Laboratory data

- Si (shallower of two levels, electron-irradiated n-type epilayer, annealed at 220 C, for divacancy): defect level below the conduction band (experimental) 0.22 eV